Task: give the experimental result for HgO (montroydite, orthorhombic, 277 K).
Answer: density 11 g/cm³

Q: What density has been measured for Fe2(SO4)3(H2O)10 (quenstedtite)?
A: 2.1 g/cm³.

Q: What density has been measured for CuSO4(H2O)5 (specific gravity relative to water)?
A: 2.3 g/cm³.

Q: What density has been measured for Pd78Cu6Si16 (amorphous, given as specific gravity, 298 K)?
A: 10 g/cm³.

Q: What density has been measured for Gd2O2S (Pr,Ce-doped)?
A: 7.3 g/cm³.

Q: What density has been measured for PbClOH (paralaurionite)?
A: 6.2 g/cm³.

Q: What density has been measured for Fe2(SO4)3(H2O)7 (P21/c, kornelite, X-ray density)?
A: 2.3 g/cm³.

Q: What density has been measured for U3Si (tetragonal face-centered)?
A: 16 g/cm³.

Q: What density has been measured for BeSO4 (298 K)?
A: 2.4 g/cm³.

Task: give the experimental result for SrAl3(PO4)(SO4)(OH)6 (svanbergite).
Answer: density 3.1 g/cm³

Q: What density has been measured for GeF4 (solid)?
A: 3.1 g/cm³.

Q: What density has been measured for MgO (298 K)?
A: 3.6 g/cm³.

Q: What density has been measured for Na2Mg6Si8O22F2 (C2/m, fluor-magnesio-richterite)?
A: 3 g/cm³.

Task: give the experimental result for XeF3Sb2F11 (triclinic).
Answer: density 4 g/cm³

Q: What density has been measured for Cu (fcc, solid at melting point, 1356 K)?
A: 8.3 g/cm³.

Q: What density has been measured for Ca6Al5Si2O16Cl3 (I-43d, wadalite, measured specific gravity, natural)?
A: 3 g/cm³.